BiCuTeO is a narrow-gap material with a band gap of 0.4 eV. Ca12Al14O33 exhibits a band gap of 7.0 eV.